Reported measurements

- Nb (mean up to 100 C): linear thermal expansion coefficient (experimental) 7.2 10⁻⁶/K